formula	thermal conductivity (measured) [W/(m K)]
Al2O3 (ceramic, 99% Al2O3 substrate ceramic, 298 K)	31.4
ZnS (273 K)	26.5